CdS (n-type, in air, with Rh) | lab-measured | Schottky barrier for electrons 1 eV
SiC (P63mc, (0001) face, 4H, n-type, ideality 1.21, with Ni, 293 K) | lab-measured | Schottky barrier for electrons 1.3 eV